- MgSiN2 (ceramic): Vickers hardness (experimental) 20.8 GPa
- ZrO2: Vickers hardness (experimental) 11.76 GPa
- Ti50Cu25Ni25 (amorphous): Vickers hardness (experimental) 6.2 GPa
- (Na2O)0.35(B2O3)0.65 (amorphous, annealed glass, batch composition, load 245 mN, 293 K): Vickers hardness (experimental) 4.2 GPa